Laboratory data

## GaN (F-43m, zincblende, free exciton peak plus exciton binding energy, cathodoluminescence)
Experimental results
band gap: 3.3 eV

## InP (0 K)
Experimental results
band gap: 1.42 eV

## GaP (F-43m, zincblende, indirect, X valley, 300 K)
Experimental results
band gap: 2.24 eV

## SnS2
Experimental results
band gap: 2.1 eV

## ZnGeAs2 (chalcopyrite, direct, lowest interband transition A)
Experimental results
band gap: 1.15 eV

## K3Sb (cubic, p-type)
Experimental results
band gap: 1.4 eV

## MnO2 (P42/mnm, pyrolusite)
Experimental results
band gap: 0.25 eV

## ZnSnAs2 (sphalerite (H.T.), approximate, 298 K)
Experimental results
band gap: 0.7 eV

## Al2O3 (R-3c, α, corundum)
Experimental results
band gap: 8.75 eV

## CdS
Experimental results
band gap: 2.3 eV

## Dy2O3 (cubic)
Experimental results
band gap: 4.9 eV

## CdTe (film, MOCVD-grown)
Experimental results
band gap: 1.49 eV

## Hg0.65Cd0.35Te
Experimental results
band gap: 0.31 eV

## AlN (P63mc, wurtzite, light polarised E parallel to c, 300 K)
Experimental results
band gap: 5.74 eV

## InAs (film, direct; epitaxial single crystal on (100) GaAs, n = 1e17-1e18 cm-3, electroreflectance, 300 K)
Experimental results
band gap: 0.35 eV

## CdGeP2 (I-42d, direct, E parallel c, photoluminescence, 77 K)
Experimental results
band gap: 1.8 eV

## BaSnO3
Experimental results
band gap: 3.1 eV

## Ga2O3
Experimental results
band gap: 4.66 eV

## Li2SrSi2N4
Experimental results
band gap: 3.9 eV

## GaN (approximate value)
Experimental results
band gap: 3.5 eV

## CuGaSe2 (I-42d, chalcopyrite, 298 K)
Experimental results
band gap: 1.63 eV

## Yb2O3
Experimental results
band gap: 5.2 eV

## ZnSe (F-43m, zincblende, value listed with bound-exciton luminescence data)
Experimental results
band gap: 2.82 eV

## CuInSe2 (77 K)
Experimental results
band gap: 1.04 eV